In the laboratory, SiCl4 (solid, 176 K) shows a density of 1.9 g/cm³.
According to lab measurements, TlPbPS4 (orthorhombic) has a density of 5.405 g/cm³.
According to lab measurements, Co (β (HCP)) has a density of 8.9 g/cm³.
According to lab measurements, ReSi2 (I4/mmm, tetragonal, MoSi2 type) has a density of 10.71 g/cm³.
According to lab measurements, Mg2Sn (Fm-3m) has a density of 3.592 g/cm³.
In the laboratory, (NH4)2Cr2O7 (C2/c, 298 K) shows a density of 2.15 g/cm³.
In the laboratory, HgS (α (red)) shows a density of 8.17 g/cm³.
According to lab measurements, Ce (given as specific gravity, 293 K) has a density of 6.66 g/cm³.
In the laboratory, Sr(NO3)2(H2O)4 shows a density of 2.25 g/cm³.
According to lab measurements, LiIO3 (293 K) has a density of 4.48 g/cm³.
According to lab measurements, Hf (hexagonal, 293 K) has a density of 13.28 g/cm³.
In the laboratory, CaCuAlSi2O6(OH)3 (papagoite) shows a density of 3.25 g/cm³.
In the laboratory, Cs (bcc, 293 K) shows a density of 1.88 g/cm³.
According to lab measurements, AlN (ceramic, technical ceramic, >97% AlN) has a density of 3.3 g/cm³.
In the laboratory, Mn3O4 (hausmannite) shows a density of 4.84 g/cm³.
In the laboratory, NaAl(SiO3)2 (jadeite) shows a density of 3.34 g/cm³.